Reported measurements

composition & method & Curie-Weiss temperature [K] \\
\hline
Fe0.48Rh0.52 (paramagnetic Curie point) & experiment & 641 \\
PuPd3 (Pm-3m, AuCu3 type) & experiment & -34 \\
CeCuSn (P63/mmc, CaIn2 type) & experiment & 5 \\
UGa2 (P6/mmm, AlB2 type, in the basal plane) & experiment & 126 \\
CsNiF3 (P63/mmc, hexagonal BaNiO3 type) & experiment & 8 \\
Er2(SO4)3 (293 to 700 K) & experiment & -10.8 \\
NiPt (P4/mmm, L1_0, ordered, annealed at 580 C, unirradiated) & experiment & -176 \\
UB4 (P4/mbm, ThB4 type) & experiment & -680 \\